compound	microindentation hardness (lab-measured) [kgf/mm²]
Zr2Si (I4/mcm, C16, 50 g load)	1230
NbSi2 (100 g load)	1080
CrB2	1785
NbC	1961